Laboratory data

Experiments find that Cu5Si2S7 (monoclinic) has a monoclinic angle β of 92.38 °. Experiments find that (PbS)1.12VS2 (VS2 (H) subcell of misfit layer compound) has a monoclinic angle β of 98.95 °. Experiments find that RbO3 (253 K) has a monoclinic angle β of 122.34 °. Experiment gives (Ca0.89Eu0.01Mn0.1)4Si2O7F2 (powder, monoclinic) a monoclinic angle β of 109.58 °. Experiment gives Pd4.8P (mP20) a monoclinic angle β of 95.63 °. Experiments find that (H3O)2SO4 (83 K) has a monoclinic angle β of 101.6 °. Experiments find that BiPO4 (monoclinic) has a monoclinic angle β of 104 °. Experiments find that K0.89Na0.06Rb0.05Al1.3Li1.7Al0.6Si3.4O10(OH)0.5F1.5 (polylithionite 1M) has a monoclinic angle β of 99.28 °. Experiment gives Ca2Mn3(PO4)3O2(H2O)3 (pararobertsite) a monoclinic angle β of 101.19 °. Experiment gives NaCa2Mg5AlSi7O22(OH)2 (edenite, 298 K) a monoclinic angle β of 105.2 °. Experiments find that CrCl3(H2O)6 (trans-[CrCl2(H2O)4]Cl·2H2O isomer) has a monoclinic angle β of 94.16 °. Experiment gives Sr2UO2(CO3)3(H2O)8 a monoclinic angle β of 93.4 °. Experiment gives KCu2(H3O2)(SO4)2 a monoclinic angle β of 117.45 °. Experiment gives BaSnS2 (monoclinic) a monoclinic angle β of 97.041 °. Experiment gives Ca2Al2.60Fe0.40Si3O12(OH) (epidote) a monoclinic angle β of 115.45 °. Experiment gives ErMoB3 a monoclinic angle β of 101.6 °.